{"formula": "SiO2 (film, indicative value, depends on deposition)", "source": "measured", "refractive index": 1.46}
{"formula": "NaCa2Mg4AlSi6Al2O22(OH)2 (at 589 nm, hastingsite, least principal value)", "source": "measured", "refractive index": 1.62}
{"formula": "Na (film, at 600 nm, 298 K)", "source": "measured", "refractive index": 0.05}
{"formula": "BaB2O4 (at 589.3 nm, β, in the basal plane)", "source": "measured", "refractive index": 1.6705}